Measured properties

Measurements on Pr (for Zn, 1100 to 1200 K) yield an activation energy of diffusion of 113 kJ/mol.